{"formula": "FePd (P4/mmm, L1_0)", "source": "measured", "saturation magnetisation [T]": 1.4}
{"formula": "Gd0.58Si0.42 (amorphous, 4.2 K)", "source": "measured", "saturation magnetisation [T]": 1.3}
{"formula": "MnAs (extrapolated to 0 K, 0 K)", "source": "measured", "saturation magnetisation [T]": 1.1}
{"formula": "Mn49Ga51 (P4/mmm, film, L1_0, MBE film on GaN (0001), 300 K)", "source": "measured", "saturation magnetisation [T]": 0.52}
{"formula": "BaFe18O27 (hexagonal ferrite, 0 K)", "source": "measured", "saturation magnetisation [T]": 0.65}
{"formula": "CoFe2O4 (Fd-3m, spinel, 0 K)", "source": "measured", "saturation magnetisation [T]": 0.6}
{"formula": "Y2.66Gd0.34Fe4.19Al0.67Mn0.09O12 (Ia-3d, ceramic, garnet, 0.8% porosity, extrapolated to H=0 from high fields, 298 K)", "source": "measured", "saturation magnetisation [T]": 0.067}
{"formula": "Fe16N2 (α'', bulk material)", "source": "measured", "saturation magnetisation [T]": 2.3}